Experiments find that MnO2 (crystalline, 291 K) has a formation enthalpy of -123 kcal/mol. Experiments find that Sb2S3 (amorphous, 298 K) has a formation enthalpy of -36 kcal/mol. Experiments find that Sb4O6 (senarmontite, cubic, 298 K) has a formation enthalpy of -336.8 kcal/mol. Experiment gives CdSO4(H2O)1 (298 K) a formation enthalpy of -295.6 kcal/mol. Experiments find that NiSO4 (298 K) has a formation enthalpy of -213 kcal/mol. Experiment gives PbO2 (291 K) a formation enthalpy of -65 kcal/mol. Experiments find that Sb4O6 (senarmontite, 298 K) has a formation enthalpy of -336.8 kcal/mol. Experiment gives EuO (corrected for assumed Eu2O3 content of EuO1.02 sample, 298 K) a formation enthalpy of -145.2 kcal/mol. Experiment gives TiCl3 (298 K) a formation enthalpy of -165 kcal/mol. Experiment gives K2CrO4 (291 K) a formation enthalpy of -333.4 kcal/mol. Experiments find that ZrO(NO3)2(H2O)3 (298 K) has a formation enthalpy of -527.3 kcal/mol. Experiment gives NaBi (298 K) a formation enthalpy of -15.6 kcal/mol. Experiment gives UO2Cl2 (298 K) a formation enthalpy of -297 kcal/mol. Experiments find that Ge3N4 (298 K) has a formation enthalpy of -15.1 kcal/mol. Experiments find that Rb2TiCl4 has a formation enthalpy of -353.5 kcal/mol. Experiments find that PbS (galena, 298 K) has a formation enthalpy of -24 kcal/mol.